- ErCr3S6 (orthorhombic): density (experimental) 4.723 g/cm³
- Yb2O3 (Ia-3, Mn2O3 type, 298 K): density (experimental) 9.293 g/cm³
- V3Si (Pm-3n): density (experimental) 5.73 g/cm³
- Mg2SiO4 (forsterite, given as specific gravity): density (experimental) 3.21 g/cm³
- TlI (rhombic): density (experimental) 7.1 g/cm³
- SiO2 (amorphous, vitreous silica, transparent Vitreosil): density (experimental) 2.21 g/cm³
- Y (hcp): density (experimental) 4.472 g/cm³
- Fe (973 K): density (experimental) 7.56 g/cm³